Laboratory data

(Ru0.5Rh0.5)0.99Fe0.01 (hcp, dilute Fe moments in Ru-Rh host) | measured | Curie-Weiss temperature -13 K
K2UF6 | measured | Curie-Weiss temperature -108 K
Mn0.25TaS2 (fit above 650-700 K) | measured | Curie-Weiss temperature -20 K
Gd5Si1.72Ge2.28 (monoclinic) | measured | Curie-Weiss temperature 210.8 K
Gd0.5Er0.5CrO3 (high-temperature paramagnetic region, 100 Oe) | measured | Curie-Weiss temperature -26.59 K
MnCrO3 (triclinic distorted ilmenite) | measured | Curie-Weiss temperature -380 K
Cr(NH3)6Br2 | measured | Curie-Weiss temperature 0 K
CdMnCrO4 (spinel) | measured | Curie-Weiss temperature -95 K